compound, source, heat capacity [cal/(mol K)]
"Ce2(SO4)3(H2O)5 (constant value given for the temperature range, 273 to 319 K)", lab-measured, 131.6
TiC (298.15 K), lab-measured, 8.08